Fe3O4 (magnetite) by measurement -> saturation magnetisation 0.592 T
TbFeO3 (weak ferromagnetism of canted antiferromagnet, along easy axis, along c, 298 K) by measurement -> saturation magnetisation 0.0137 T
Ni0.6Zn0.4Mn0.2Fe1.8O4 by measurement -> saturation magnetisation 0.384 T
Fe2O3 (maghemite) by measurement -> saturation magnetisation 0.48 T
CuFe2O4 (film, cubic spinel, as-sputtered in 5 mTorr Ar, nanocrystalline, along in-plane, 298 K) by measurement -> saturation magnetisation 0.151 T
GdCo4 (amorphous, film, annealed) by measurement -> saturation magnetisation 0.0949 T
Fe80P16C3B1 (amorphous, metallic glass, saturation induction, 298 K) by measurement -> saturation magnetisation 1.49 T
MnBi by measurement -> saturation magnetisation 0.77 T
BaFe12O19 (magnetoplumbite, 0 K) by measurement -> saturation magnetisation 0.663 T
Y1.4Sm0.3Lu0.4Ca0.9Fe4.1Ge0.9O12 (Ia-3d, film, garnet) by measurement -> saturation magnetisation 0.024 T
Ni (298 K) by measurement -> saturation magnetisation 0.61 T
ErFeO3 (orthorhombic distorted perovskite, weak ferromagnetism of canted antiferromagnet, along c) by measurement -> saturation magnetisation 0.00809 T
PbFe12O19 (P63/mmc, hexagonal M ferrite, 298 K) by measurement -> saturation magnetisation 0.4 T
EuSe (4.2 K) by measurement -> saturation magnetisation 1.32 T
Fe0.832Al0.168 (polycrystal, saturation induction Bs, slowly cooled from 750 C, 298 K) by measurement -> saturation magnetisation 1.732 T
Y3Ga0.6In0.48Fe3.92O12 (Ia-3d, garnet, 293 K) by measurement -> saturation magnetisation 0.095 T
BaZn2.5Ti2.5Fe7O19 (M-type hexagonal ferrite) by measurement -> saturation magnetisation 0.184 T
Fe71.7Al28.3 by measurement -> saturation magnetisation 0.9 T
Lu2Co17 (P63/mmc, Th2Ni17 type, 298 K) by measurement -> saturation magnetisation 1.24 T
Yb2Pr1Fe4Ga1O12 (film, garnet, epitaxial on (111) GGG, nominal composition) by measurement -> saturation magnetisation 0.0386 T
Mn0.6Mg0.4Fe2O4 (ceramic, sintered, density 4.59 g/cm3) by measurement -> saturation magnetisation 0.388 T
SrFe12O19 (M-type hexagonal ferrite, flame-fusion crystal, SrO:Fe2O3 1:5.8, 4% Fe2+, along c) by measurement -> saturation magnetisation 0.485 T
Ni0.98W0.02 (film, electrodeposited, nanocrystalline, 6 wt% W, 298 K) by measurement -> saturation magnetisation 0.578 T
Au2MnAl (low temperature, T to 0 K) by measurement -> saturation magnetisation 0.406 T